Experimental results

NaNb3O8 (powder, orthorhombic, Pmnm or Pmn21) was studied experimentally, and its unit cell equals a = 8.771 Å, b = 10.16 Å, c = 3.784 Å.
As measured, La0.16Y0.2Ca0.526Sr0.114MnO3 (300 K) is found to have a unit cell of a = 5.364 Å, b = 5.37 Å, c = 7.578 Å.
As measured, PbTb3Nb6Cl15O6 (powder, cubic) is found to have a unit cell of a = 13.968 Å.
VO (Fm-3m, B1) was studied experimentally, and its unit cell equals a = 4.12 Å.
As measured, SmSbTe3 (R-3m, Bi2Te2S type) is found to have a unit cell of a = 4.46 Å, c = 30.2 Å.
As measured, GdSb (Fm-3m, NaCl type) is found to have a unit cell of a = 6.217 Å.
As measured, Rh0.57Pt0.43 (Fm-3m) is found to have a unit cell of a = 3.856 Å.
Sr2FeReO6 (double perovskite) was studied experimentally, and its unit cell equals a = 5.56 Å, c = 7.87 Å.